As measured, BeO (in the basal plane, 291 K) is found to have a linear thermal expansion coefficient of 5.3 10⁻⁶/K.